Measured properties

As measured, AgGaS2 is found to have a melting point of 1235 K.
As measured, RbMnF3 (perovskite) is found to have a melting point of 1259 K.
Pt0.823Ru0.177 was studied experimentally, and its melting point equals 2113 K.
Tl9NdTe6 was studied experimentally, and its melting point equals 820 K.